Reported measurements

[experimental] Mg (P63/mmc, hcp, stated as at the melting point, for Mg-Mg): bond length = 3.2 Å
[experimental] KLaP4O12 (P21, α, mean over coordination polyhedron, for La-O): bond length = 2.5 Å
[experimental] K2NbOF5 (halogen cis to O, for Nb-F): bond length = 1.84 Å
[experimental] CuCl (P63mc, wurtzite, average over the four bonds, for Cu-Cl): bond length = 2.4 Å
[experimental] Cd2Bi2O4Br2 (4 neighbours, for Cd-Br): bond length = 3.44 Å
[experimental] Ce4.8Ga3.2 (P4/ncc, Ba5Si3 type, for Ce-Ce): bond length = 3.396 Å
[experimental] GeO2 (rutile type, other two of the six M-X bonds, for Ge-O): bond length = 1.906 Å
[experimental] Ca3UO6 (P21/c, powder, for U-O): bond length = 2.045 Å
[experimental] Fe (α, bcc, for Fe-Fe, 293 K): bond length = 2.48 Å
[experimental] Cs (for Cs-Cs): bond length = 5.309 Å
[experimental] Gd3Cl3B (I4132, for Gd-B): bond length = 2.565 Å
[experimental] MgAl2O4 (Fd-3m, spinel, for Mg-O): bond length = 1.917 Å